Laboratory data

In the laboratory, Na2Ge2S5 (orthorhombic, calculated from lattice parameters) shows a density of 2.7 g/cm³. In the laboratory, Au0.835Cu0.165 shows a density of 18 g/cm³. According to lab measurements, Hg3(SO4)O2 (P3121, schuetteite, calculated from lattice constants) has a density of 8.4 g/cm³. According to lab measurements, YB12 (Fm-3m, UB12 type) has a density of 3.4 g/cm³. According to lab measurements, XeFSb2F11 (monoclinic) has a density of 3.7 g/cm³. In the laboratory, S (P21/c, beta monoclinic, 298 K) shows a density of 2 g/cm³. In the laboratory, KGa(SO4)2(H2O)12 (alum) shows a density of 1.9 g/cm³. According to lab measurements, FeCr2O4 (Fd-3m, chromite, spinel) has a density of 5 g/cm³. In the laboratory, WO3 shows a density of 7.2 g/cm³. According to lab measurements, Cu0.951Zn0.049 (polycrystal, α (fcc), nominal composition, converted from wt% Zn) has a density of 8.9 g/cm³. According to lab measurements, Na4CaAl12(PO4)8(OH)18(H2O)6 (wardite, natural crystal, Montebras) has a density of 2.9 g/cm³. According to lab measurements, BaSn2S3 (powder, β, orthorhombic, calculated from X-ray cell) has a density of 5.1 g/cm³. According to lab measurements, Mg2Al4Si5O18 (cordierite) has a density of 2.5 g/cm³. In the laboratory, Al5(PO4)3SO4(OH)4(H2O)4 (kribergite) shows a density of 1.9 g/cm³. In the laboratory, H2O (ice, 273 K) shows a density of 0.92 g/cm³. According to lab measurements, Na2Mg(CO3)2 (eitelite) has a density of 2.7 g/cm³.